According to lab measurements, HfS3 has a density of 5.7 g/cm³.